Zirconium monosilicide has an energy gap of 0 eV. It is a metal. URu2Si2 is metallic, so its energy gap is 0 eV.